Experimental results

## Si (for B, 1173 to 1473 K)
Lab-measured results
diffusion prefactor D0: 2.64 cm²/s

## Ni (fcc, dilute limit, for T)
Lab-measured results
diffusion prefactor D0: 0.0043 cm²/s

## U (gamma, for Cu, 1059 to 1312 K)
Lab-measured results
diffusion prefactor D0: 0.002 cm²/s

## Ge (for Sb)
Lab-measured results
diffusion prefactor D0: 1.3 cm²/s

## Ti (polycrystal, β, second term (A2) of two-exponential fit, for Co, 1183 to 1923 K)
Lab-measured results
diffusion prefactor D0: 0.011 cm²/s

## MgO (for Be)
Lab-measured results
diffusion prefactor D0: 1.99e-05 cm²/s

## In0.07Pb0.93 (polycrystal, for Ag, 403 to 523 K)
Lab-measured results
diffusion prefactor D0: 0.035 cm²/s

## Pd (for T)
Lab-measured results
diffusion prefactor D0: 0.00073 cm²/s

## Pu (ε, for Pu, 773 to 885 K)
Lab-measured results
diffusion prefactor D0: 0.022 cm²/s

## MnS (for Fe, 1253 to 1473 K)
Lab-measured results
diffusion prefactor D0: 29.4 cm²/s

## Ge (donor dopant, for As)
Lab-measured results
diffusion prefactor D0: 3 cm²/s

## TiO2 (P42/mnm, rutile, undoped, about 5 kPa oxygen, for O, along c)
Lab-measured results
diffusion prefactor D0: 0.0034 cm²/s